Mg3Al2Si3O12 (Ia-3d, pyrope, 298 K) | lab-measured | formation enthalpy -6286.5 kJ/mol
CuCl2 (298 K) | lab-measured | formation enthalpy -223.4 kJ/mol
LiOH (298 K) | lab-measured | formation enthalpy -485 kJ/mol
Mg2Ga5 (referred to solid Mg and solid Ga) | lab-measured | formation enthalpy -69.3 kJ/mol
FeCl2(H2O)4 (P21/c, 298 K) | lab-measured | formation enthalpy -1550 kJ/mol
Ag4P2O7 | lab-measured | formation enthalpy -1896.3 kJ/mol
Mg3Bi2 | lab-measured | formation enthalpy -170 kJ/mol
ThO2 (298 K) | lab-measured | formation enthalpy -1226.4 kJ/mol
Nd2(SeO4)3(H2O)5 (powder, 298.15 K) | lab-measured | formation enthalpy -4511.1 kJ/mol
NaClO3 (298.15 K) | lab-measured | formation enthalpy -357.73 kJ/mol
SiC (beta, 298 K) | lab-measured | formation enthalpy -65.3 kJ/mol
MoBr3 (298.15 K) | lab-measured | formation enthalpy -283.7 kJ/mol
HgS (α, trigonal) | lab-measured | formation enthalpy -59 kJ/mol
FeAl2O4 | lab-measured | formation enthalpy -1966 kJ/mol
NaBr (298 K) | lab-measured | formation enthalpy -361 kJ/mol
BeS (cubic, 298 K) | lab-measured | formation enthalpy -233.5 kJ/mol
YAlO3 (perovskite, 298 K) | lab-measured | formation enthalpy -1813.4 kJ/mol
SnSe2 (assessed from calorimetry, vapour pressure and emf data, 298 K) | lab-measured | formation enthalpy -114.9 kJ/mol
TaCl4 (298 K) | lab-measured | formation enthalpy -708.8 kJ/mol
FeBr3 | lab-measured | formation enthalpy -268 kJ/mol
SiO2 (cristobalite, marked uncertain, 298 K) | lab-measured | formation enthalpy -909.5 kJ/mol
Re2O7 (298 K) | lab-measured | formation enthalpy -1240.1 kJ/mol
MgB4 (powder, 298.15 K) | lab-measured | formation enthalpy -105.02 kJ/mol
BaO2 (298 K) | lab-measured | formation enthalpy -629.7 kJ/mol
TeCl4 (298 K) | lab-measured | formation enthalpy -324 kJ/mol
MnMoO4 (C2/m, 298 K) | lab-measured | formation enthalpy -1192 kJ/mol
HgCl2 (298 K) | lab-measured | formation enthalpy -223.4 kJ/mol
N2O5 (solid, 298 K) | lab-measured | formation enthalpy -41.84 kJ/mol
Al2O3 | lab-measured | formation enthalpy -1616.3 kJ/mol
Mn4N (nonstoichiometric compound, 298 K) | lab-measured | formation enthalpy -130.5 kJ/mol
WOCl2 (298 K) | lab-measured | formation enthalpy -648 kJ/mol
Mg3Bi2 (298 K) | lab-measured | formation enthalpy -132 kJ/mol